Values from experiment

compound	effective paramagnetic moment (experimental) [μB]
NaRhF6 (LiSbF6 type, for Rh)	2.82